Measured properties

Fe2TiO4 (titanomagnetite, 298 K) | measured | heat capacity 142.3 J/(mol K)
Sn | measured | heat capacity 27.3 J/(mol K)